Measured properties

| composition | density [kg/m³], lab-measured |
|---|---|
| Dy (hexagonal) | 8531 |
| Al2O3 (θ, approximate value) | 3600 |
| Zr (343 K) | 6500 |
| P (white (P4), 293 K) | 1820 |
| Sn (α, 293 K) | 5750 |
| NiO | 6800 |
| Cu0.694Al0.275Ni0.031 | 7150 |
| Na (bcc, 298 K) | 967.4 |
| Cu (film, electrodeposited coating) | 8933 |
| PbTe (cubic, 293 K) | 8160 |
| Na2SO4(H2O)10 | 1477 |
| Au0.6646Cu0.3354 (293 K) | 16470 |
| ZnFe2O4 (Fd-3m, powder, spinel, X-ray density, nanocrystalline, nominal composition, secondary Fe2O3 phase present) | 5390.9 |
| Ca2Al2O5(H2O)7.5 (AFm, monoclinic) | 1943 |
| Al2S3 (wurtzite) | 2550 |
| NaF (cubic m3m) | 2790 |
| Yb2Ti2O7 (Fd-3m) | 7310 |
| MgO | 3598 |
| Na2S(H2O)9 (298 K) | 1420 |
| Al2O3 (hexagonal) | 3970 |
| Ta (Im-3m, bcc, 293 K) | 16654 |
| H2O (ice, theoretical density, 246 K) | 917 |
| (ZrO2)0.821(Y2O3)0.179 (cubic) | 5826 |
| C (amorphous, film, a-C, dc magnetron sputtered at 500 W) | 1600 |
| Cd (293 K) | 8660 |
| Fe (cubic, 298 K) | 7874 |
| Bi12TiO20 (I23) | 9074 |
| WSi2 (tetragonal) | 9870 |
| (Fe0.36Mg0.61Ca0.02)3Al2Si3O12 (garnet) | 3730 |
| Dy (polycrystal, 300 K) | 8554 |
| UO2(NO3)2(H2O)6 (286 K) | 2807 |
| As (metallic, 293 K) | 5730 |